Measured properties

## CaMn(SiO3)2 (bustamite, A-centred triclinic cell, 298 K)
Lab-measured results
unit cell: a = 7.736 Å, b = 7.157 Å, c = 13.824 Å

## PbZr0.5Ti0.5O3 (film, tetragonal perovskite)
Lab-measured results
unit cell: a = 4.066 Å, c = 4.081 Å

## U2N2P (P-3m1, hexagonal La2O3 type)
Lab-measured results
unit cell: a = 3.802 Å

## Eu6Br(BO3)4 (P63mc)
Lab-measured results
unit cell: a = 10.591 Å, c = 6.824 Å

## Al68Cu7Fe17Si8 (MI-type 1/1-1/1-1/1 approximant)
Lab-measured results
unit cell: a = 12.48 Å

## La2Ni5B4 (298 K)
Lab-measured results
unit cell: a = 9.786 Å, b = 5.158 Å, c = 6.789 Å

## CdSnAs2 (F-43m, sphalerite, quenched from high temperature)
Lab-measured results
unit cell: a = 6.051 Å

## Sr1.90Eu0.10B1.76Si2.36Al1.88N8.12 (hexagonal)
Lab-measured results
unit cell: a = 4.799 Å, c = 9.78 Å

## Ni0.75Mn0.25O (fcc)
Lab-measured results
unit cell: a = 4.21 Å

## HgTe (coloradoite, cubic)
Lab-measured results
unit cell: a = 6.46 Å

## LuCrO3 (orthorhombic)
Lab-measured results
unit cell: a = 5.176 Å

## RhTe2.5 (Pa-3, pyrite)
Lab-measured results
unit cell: a = 6.428 Å

## Ca2(HSiO4)(OH) (α-C2SH)
Lab-measured results
unit cell: a = 9.487 Å, b = 9.179 Å, c = 10.666 Å

## PuNi2 (Fd-3m, Cu2Mg type, Pu-rich)
Lab-measured results
unit cell: a = 7.141 Å

## TlAsS2 (lorandite)
Lab-measured results
unit cell: a = 6.11 Å, b = 11.33 Å, c = 12.27 Å

## AuTe2I
Lab-measured results
unit cell: a = 4.056 Å, b = 12.579 Å, c = 4.741 Å

## Rb2TeCl6 (Fm-3m, K2PtCl6 type (J1_1))
Lab-measured results
unit cell: a = 10.25 Å

## Pb (cubic, 298 K)
Lab-measured results
unit cell: a = 4.95 Å

## NaTaO3 (powder, orthorhombic perovskite, Pbnm)
Lab-measured results
unit cell: a = 5.487 Å, b = 5.527 Å, c = 7.799 Å

## Ni5Zn21 (I-43m, γ-brass)
Lab-measured results
unit cell: a = 8.922 Å

## Ag3SBr0.5I0.5 (β, cubic, 298 K)
Lab-measured results
unit cell: a = 4.842 Å

## Mn2Ru(CN)6(H2O)8 (monoclinic)
Lab-measured results
unit cell: a = 9.48 Å, b = 7.61 Å, c = 12.49 Å

## Mn1.31Ca1.02Fe0.98Mg0.10Al1.59Ti0.06Si2.90O12 (spessartine, natural mineral, 46% of iron trivalent)
Lab-measured results
unit cell: a = 11.736 Å

## Mg2Sn (300 K)
Lab-measured results
unit cell: a = 6.75 Å

## Ba((UO2)3(SeO3)2O2)(H2O)4 (guilleminite)
Lab-measured results
unit cell: a = 16.762 Å, b = 7.252 Å, c = 7.063 Å

## GdGa2 (P6/mmm, AlB2 type)
Lab-measured results
unit cell: a = 4.221 Å, c = 4.141 Å

## Na (Im-3m, bcc)
Lab-measured results
unit cell: a = 4.2 Å

## Pt0.5Ni0.5 (fcc, substitutionally disordered bulk alloy, 298 K)
Lab-measured results
unit cell: a = 3.75 Å

## LiH (Fm-3m, rock salt)
Lab-measured results
unit cell: a = 4.083 Å

## Ca9Si6O21(H2O)7 (meta-jennite)
Lab-measured results
unit cell: a = 10.59 Å, b = 7.278 Å, c = 9.511 Å

## Al13Co4 (orthorhombic Al13Co4)
Lab-measured results
unit cell: a = 14.6 Å, b = 8.1 Å, c = 12.5 Å

## CaC2 (CaC2 I, tI6)
Lab-measured results
unit cell: a = 3.88 Å, c = 6.37 Å